Experimental results

Li2CdSnSe4 (orthorhombic) was studied experimentally, and its unit cell equals a = 14.451 Å, b = 8.399 Å, c = 6.803 Å.
NdMn5.4Ni6.6 (I4/mmm, ThMn12 type) was studied experimentally, and its unit cell equals a = 8.593 Å, c = 4.818 Å.
As measured, Bi4Ti3O12 (orthorhombic B2cb, 298 K) is found to have a unit cell of a = 5.448 Å, b = 5.411 Å, c = 32.83 Å.
Na4B2O5 was studied experimentally, and its unit cell equals a = 10.62 Å, c = 6.29 Å.
As measured, Mn0.3Zn0.7Fe2O4 (Fd-3m, spinel) is found to have a unit cell of a = 8.466 Å.
As measured, ThOS (P4/nmm, tetragonal) is found to have a unit cell of a = 3.963 Å, c = 6.747 Å.
RuSbS (arsenopyrite type, 298 K) was studied experimentally, and its unit cell equals c = 6.19 Å.
UPS (P4/nmm, ZrSiS type) was studied experimentally, and its unit cell equals a = 3.813 Å, c = 7.981 Å.
Pt3Ge2 (B31) was studied experimentally, and its unit cell equals a = 7.544 Å, b = 3.423 Å, c = 12.236 Å.
SrYb2S4 (CaFe2O4 type) was studied experimentally, and its unit cell equals a = 11.76 Å, b = 14.13 Å, c = 3.9 Å.
Sr0.4K0.6BiO3 (I4/mcm, tetragonal distorted perovskite) was studied experimentally, and its unit cell equals a = 5.942 Å, c = 8.439 Å.
Ga (γ, 220 K) was studied experimentally, and its unit cell equals a = 10.593 Å, b = 13.523 Å, c = 5.203 Å.
As measured, TaSe2 (P63/mmc, 2H) is found to have a unit cell of c = 12.737 Å.
Rb2Mo6Te6 (P63/m) was studied experimentally, and its unit cell equals c = 4.599 Å.
As measured, Sr10(PO4)6F2 (apatite) is found to have a unit cell of c = 7.276 Å.
Ta63Te37 (dodecagonal quasicrystal, period along twelvefold axis) was studied experimentally, and its unit cell equals c = 20.7 Å.
As measured, UBe13 (fcc) is found to have a unit cell of a = 10.226 Å.
As measured, SiTe2 (P-3m1, powder, CdI2 type) is found to have a unit cell of a = 4.28 Å, c = 6.71 Å.
CrEr2S4 (orthorhombic) was studied experimentally, and its unit cell equals a = 12.555 Å, b = 12.481 Å, c = 7.536 Å.
As measured, NaAlSi2O6(H2O) (S6_1) is found to have a unit cell of a = 13.71 Å.
NaMg(H2O)2BP2O8(H2O) (hexagonal) was studied experimentally, and its unit cell equals a = 9.428 Å, c = 15.82 Å.
As measured, DyI3 (R-3, BiI3 type) is found to have a unit cell of a = 7.488 Å, c = 20.833 Å.
ZrV2 (Fd-3m, MgCu2 type) was studied experimentally, and its unit cell equals a = 7.416 Å.
Mg2SiO4 (β) was studied experimentally, and its unit cell equals a = 5.698 Å, b = 11.438 Å, c = 8.257 Å.
Si38C5N57 (film, α-Si3N4 type, nanocrystalline layer of film, film composition) was studied experimentally, and its unit cell equals a = 7.74 Å, c = 5.85 Å.
As measured, Cu2S (high-chalcocite, hexagonal, form II, 425 K) is found to have a unit cell of a = 3.961 Å, c = 6.722 Å.
As measured, Sr1.75Mg0.2Eu0.05Si5N8 (powder) is found to have a unit cell of a = 5.716 Å, b = 6.82 Å, c = 9.343 Å.
NdCr2B6 (298 K) was studied experimentally, and its unit cell equals a = 6.597 Å, b = 8.319 Å, c = 3.113 Å.
As measured, Bi2Sr2CaCu2O8 (orthorhombic subcell) is found to have a unit cell of a = 5.399 Å, b = 5.414 Å, c = 30.9 Å.
Ca6FeN5 (P63/mcm) was studied experimentally, and its unit cell equals a = 6.237 Å, c = 12.332 Å.
As measured, Lu5Co4Ge10 (P4/mbm, Sc5Co4Si10 type) is found to have a unit cell of a = 12.606 Å, c = 4.125 Å.
CsSmGeSe4 (orthorhombic) was studied experimentally, and its unit cell equals a = 6.707 Å, b = 7.067 Å, c = 18.334 Å.